Values from experiment

[measured] CdCe2Se4 (I-43d, Th3P4 type, congruent): melting point = 1427 °C
[measured] XeF2VF5: melting point = 38 °C
[measured] LaC2: melting point = 2360 °C
[measured] Na4Zr2(SiO4)3 (hexagonal): melting point = 1540 °C
[measured] Ag: melting point = 950 °C
[measured] Mn: melting point = 1242 °C
[measured] HfN: melting point = 3310 °C
[measured] Al (cubic close-packed): melting point = 660 °C
[measured] CuO (tenorite, monoclinic): melting point = 1326 °C
[measured] MgO (NaCl type): melting point = 2825 °C
[measured] Fe0.947O (wustite): melting point = 1377 °C
[measured] Sn2P2S6: melting point = 771 °C
[measured] NiI2(H2O)6: melting point = 43 °C
[measured] Ne (solid): melting point = -248.68 °C
[measured] FeTiO3 (R-3, ilmenite): melting point = 1385 °C
[measured] LiH: melting point = 690.8 °C